Values from experiment

## Al2O3 (R-3c, ceramic, α, 99.9% pure, 3.99 g/cm3, grain size 15-45 um)
Measured results
Young's modulus: 393 GPa